Reported measurements

[experimental] HgO (yellow, 298 K): formation enthalpy = -90.435 kJ/mol
[experimental] BaWO4 (298 K): formation enthalpy = -1703 kJ/mol
[experimental] MgCl2 (298 K): formation enthalpy = -644.3 kJ/mol
[experimental] Li3AsO4 (orthorhombic, 298 K): formation enthalpy = -1623.4 kJ/mol
[experimental] Hg3O2SO4 (schuetteite, 298.15 K): formation enthalpy = -932.4 kJ/mol
[experimental] CuCl2 (298 K): formation enthalpy = -223.4 kJ/mol
[experimental] TiBr2 (298 K): formation enthalpy = -407.4 kJ/mol
[experimental] Na2O (298 K): formation enthalpy = -430.6 kJ/mol
[experimental] KNa2 (P63/mmc, C14): formation enthalpy = -3.13 kJ/mol
[experimental] C (Fd-3m, diamond, 298 K): formation enthalpy = 1.88 kJ/mol
[experimental] Ti5Si3 (hexagonal): formation enthalpy = -577.8 kJ/mol
[experimental] NbC0.739 (298 K): formation enthalpy = -120.2 kJ/mol
[experimental] Co0.93Se (recalculated from high-temperature measurements, 298.15 K): formation enthalpy = -57.4 kJ/mol
[experimental] Fe2O3(H2O) (goethite, 298 K): formation enthalpy = -1118 kJ/mol
[experimental] AlCl3 (monoclinic, 298 K): formation enthalpy = -705.6 kJ/mol
[experimental] Ag2S (beta, 298 K): formation enthalpy = -29.41 kJ/mol
[experimental] SrAl2O4 (298 K): formation enthalpy = -2340.5 kJ/mol
[experimental] NiS (298 K): formation enthalpy = -94.2 kJ/mol
[experimental] ZrF4: formation enthalpy = -1913 kJ/mol
[experimental] Zn(OH)2 (precipitate): formation enthalpy = -642.2 kJ/mol
[experimental] CrI2 (298 K): formation enthalpy = -156 kJ/mol
[experimental] Ba2SrNpO6 (298.15 K): formation enthalpy = -3122.5 kJ/mol
[experimental] UOF2 (298 K): formation enthalpy = -1504.6 kJ/mol
[experimental] Ni(OH)2: formation enthalpy = -543.5 kJ/mol